| formula | unit cell, measured |
|---|---|
| KAlSi3O8 (high sanidine, 298 K) | a = 8.604 Å, b = 13.029 Å, c = 7.176 Å |
| TiB (FeB type) | a = 4.56 Å, b = 6.12 Å, c = 3.06 Å |